Nickel thiophosphate (NiPS3) is a semiconductor whose band gap is approximately 1.6 eV. The band gap of NiSc2 is 0 eV, as it is metallic.